Reported measurements

[measured] Pb4SiO6 (ceramic, approximate value, 298 K): static permittivity = 23
[measured] ZnO (zincite, clamped, in the basal plane): static permittivity = 8.33
[measured] Al2O3 (ceramic, at 1 MHz, 99.5 wt% pure): static permittivity = 9.7
[measured] Sr(Ni0.5W0.5)O3 (ceramic, at 8.4 GHz): static permittivity = 18.3